Reported measurements

[measured] SiO2 (Ibam, fibrous orthorhombic): density = 1.97 g/cm³
[measured] Cs3BAs2 (monoclinic, calculated from X-ray cell): density = 3.929 g/cm³
[measured] PtS (tetragonal, 298 K): density = 10.04 g/cm³
[measured] SiO2 (amorphous): density = 2.27 g/cm³
[measured] Kr (solid, at triple point, 115.95 K): density = 2.826 g/cm³
[measured] CuSeO3(H2O)2 (P212121, chalcomenite): density = 3.31 g/cm³
[measured] V3Si: density = 5.706 g/cm³
[measured] As (printed as specific gravity): density = 5.748 g/cm³